Measured properties

Researchers measured Gd2FeSbO7 (Fd-3m, powder, pyrochlore, relative to alpha-Fe, for Fe, 5 K) and found that its isomer shift is 0.54 mm/s. Researchers measured TeCl4 (against Cu(Sb) source at 4.2 K, for Te, 4.2 K) and found that its isomer shift is 0.74 mm/s. When Ge (dilute 197Au impurity in the host lattice, against metallic gold, for Au) is measured, the isomer shift is 4.5 mm/s. Researchers measured LiFeNi3TeO8 (orthorhombic spinel-derived, tetrahedral A site, against 57Co in Rh, for Fe, 298 K) and found that its isomer shift is 0.152 mm/s. When CaFeO3 (perovskite, relative to Fe foil, Fe5+ site, for Fe, 4.2 K) is measured, the isomer shift is 0 mm/s. Researchers measured NpF3 (237Np, against NpAl2, for Np, 4.2 K) and found that its isomer shift is 41 mm/s. When Ni0.8Fe0.2H0.995 (fcc, relative to 57Co in Rh source at 4.2 K, for Fe, 4.2 K) is measured, the isomer shift is 0.406 mm/s. Researchers measured Pd (dilute 181Ta impurity in host metal (181W source), relative to Ta metal absorber, for Ta, 298 K) and found that its isomer shift is -27.55 mm/s. When Gd2(SO4)3(H2O)8 (against 155Eu in 154Sm2Sn2O7 source at 4.2 K, for Gd, 4.2 K) is measured, the isomer shift is 0.08 mm/s. When K4Fe(CN)6 (centre shift relative to sodium nitroprusside, low-spin Fe(II), for Fe) is measured, the isomer shift is 0.21 mm/s. Researchers measured Zn0.7Mg0.15Fe0.15Al2O4 (spinel, centre shift vs Fe, octahedral Fe3+, for Fe, 298 K) and found that its isomer shift is 0.29 mm/s. When V (dilute 181Ta impurity in host metal (181W source), relative to Ta metal absorber, for Ta, 298 K) is measured, the isomer shift is -33.6 mm/s.